Reported measurements

compound, source, melting point [K]
KNO3, lab-measured, 609.64
P2O5, lab-measured, 850
HfC, lab-measured, 4217
NaTl, lab-measured, 578
"Mg (P63/mmc, hcp)", lab-measured, 922
Cu2HgGeTe4, lab-measured, 805
K2SiO3, lab-measured, 1250
"Mg2Si (Fm-3m, antifluorite)", lab-measured, 1375
TaI5, lab-measured, 769.15
TaB2 (hexagonal), lab-measured, 3250
Mg2Ni, lab-measured, 1032
"TiSi2 (approximate, rounded value)", lab-measured, 1800
FeO (cubic), lab-measured, 1633
"SmTe (cubic, column does not distinguish melting from decomposition)", lab-measured, 2189
TlBr (cubic), lab-measured, 733
Re (hcp), lab-measured, 3440
CoKP3O9, lab-measured, 1069
CuInS2, lab-measured, 1298
Lu, lab-measured, 1920
W, lab-measured, 3670
YbCl2, lab-measured, 994.15
SiO2 (cristobalite), lab-measured, 1986
SiO2 (β-cristobalite), lab-measured, 1996
ZrC (fcc), lab-measured, 3800